Reported measurements

NH4Cl (solid, cubic, 298 K) | measured | density 1.526 g/cm³
LaCo5 (approximate) | measured | density 8.03 g/cm³
Zn (at STP) | measured | density 7.133 g/cm³
CaMgSi2O6 (clinopyroxene, 298 K) | measured | density 3.28 g/cm³
FeSO4(H2O)4 (P21/c, rozenite, calculated from unit cell) | measured | density 2.29 g/cm³
MnWO4 (hübnerite) | measured | density 7.2 g/cm³
NaAl(SO4)2(H2O)12 (cubic, 293 K) | measured | density 1.6754 g/cm³
Bi2O3 (bismite) | measured | density 9.37 g/cm³
Sb (native antimony, natural mineral, about 98% Sb) | measured | density 6.6 g/cm³
BaSO4 (Pnma, barite, calculated from X-ray cell) | measured | density 4.467 g/cm³
KTh(NO3)5(H2O)6 | measured | density 2.844 g/cm³
F2 (solid, solid at melting point) | measured | density 1.78 g/cm³
W2C (P63/mmc, L'3 type, hexagonal) | measured | density 17.2 g/cm³
KAu(CN)4(H2O) (P212121, from diffraction cell) | measured | density 2.89 g/cm³
KClO4 (orthorhombic, 298 K) | measured | density 2.52 g/cm³
TiOCl (298 K) | measured | density 3.14 g/cm³
Au0.625Ag0.254Cd0.121 | measured | density 15.5 g/cm³
Na8Al6Si6O24(SO4)(H2O) (noselite) | measured | density 2.34 g/cm³
Cu3(VO4)2 (P-1, mcbirneyite, calculated from X-ray cell) | measured | density 4.5 g/cm³
H2O (Cmc21, ice XI, 5 K) | measured | density 0.93 g/cm³
Ca60Al40 (amorphous) | measured | density 1.96 g/cm³
VO | measured | density 5.5 g/cm³
Al2O3 (R-3c, corundum, ruby, specific gravity) | measured | density 4.08 g/cm³
Cu2GeS3 (low-temperature phase) | measured | density 4.46 g/cm³
BaBr2(H2O)2 | measured | density 3.872 g/cm³
Al2O3 (R-3c, polycrystal, α, commercial sol-gel fibre, 80 nm grains) | measured | density 3.9 g/cm³
Y5Ge3 (P63/mcm, Mn5Si3 type) | measured | density 5.57 g/cm³
Eu2O3 (approximate) | measured | density 7.42 g/cm³
Os (cph, 293 K) | measured | density 22.61 g/cm³
PbWO4 (P21/c, raspite, calculated from X-ray cell) | measured | density 8.517 g/cm³
Ba(Y0.5Re0.5)O3 (perovskite-type) | measured | density 7.307 g/cm³
N3S3Cl3 | measured | density 2.09 g/cm³